La3Nb0.5Ga5.5O14 (P321, langasite type, 298 K) by measurement -> density 5.95 g/cm³
Na0.91Ca0.09Al1.09Si2.91O8 (plagioclase) by measurement -> density 2.61 g/cm³
MgAl(SO4)2F(H2O)14 (svyazhinite, calculated from X-ray cell) by measurement -> density 1.69 g/cm³
Cd4SiSe6 (α, monoclinic, X-ray density) by measurement -> density 5.58 g/cm³
FePS (P21/c, arsenopyrite type, 298 K) by measurement -> density 4.84 g/cm³
Kr (Fm-3m, fcc) by measurement -> density 3.09 g/cm³
Na (solid at melting point, 370.75 K) by measurement -> density 0.9519 g/cm³
Cu (whisker) by measurement -> density 8.89 g/cm³
YS (cubic, theoretical density) by measurement -> density 4.95 g/cm³
Al(OH)3 (gibbsite) by measurement -> density 2.44 g/cm³
Na2Pt(CN)4(H2O)3 (triclinic) by measurement -> density 2.646 g/cm³
Ca2Mg5Si8O22(OH)2 (tremolite, 298 K) by measurement -> density 3 g/cm³